Laboratory data

By experiment, one obtains for Ge (isotropic aggregate from single-crystal data) a Young's modulus of 131.6 GPa.

Measurements on Ag (polycrystal, cold-rolled tape, unannealed, rolling texture, 77 K) yield a Young's modulus of 117 GPa.

Measurements on WC (mean value, binder-free hard metal) yield a Young's modulus of 708.04 GPa.

By experiment, one obtains for BN (ceramic, hexagonal, hot-pressed, 97% BN, parallel to molding pressure, 573 K) a Young's modulus of 60.6 GPa.